Experimental results

By experiment, one obtains for Bi (third of three listed transitions, pressure calibration point) a transition pressure of 7.7 GPa.